Reported measurements

Experiments find that La3Tl (Pm-3m, L1_2, AuCu3 type) has a superconducting temperature of 8.9 K. Experiment gives PbMo6S7Se a superconducting temperature of 8.3 K. Experiments find that NbN (film, 8 nm thick granular film) has a superconducting temperature of 8.3 K. Experiments find that Al has a superconducting temperature of 1.19 K. Experiment gives ErBa2Cu3O7 (orthorhombic YBa2Cu3O7 type, zero resistance, oxygen content 7-y) a superconducting temperature of 91.5 K. Experiments find that Bi2Sr2CaCu2O8 (Bi-2212, prepared at 840 C in air) has a superconducting temperature of 73.5 K. Experiments find that YIrSi (Pnma, Co2Si type, oP12) has a superconducting temperature of 2.7 K. Experiments find that V3Ga (zero magnetic field) has a superconducting temperature of 16.5 K. Experiment gives YBa2Cu3O7 (suitably doped) a superconducting temperature of 92 K. Experiment gives TiO (approximate) a superconducting temperature of 1 K. Experiment gives LaSn3 (zero pressure, approximate) a superconducting temperature of 6.4 K. Experiments find that Ba2YCu3O7 (polycrystal, orthorhombic, 50% resistive transition, zero field) has a superconducting temperature of 96 K.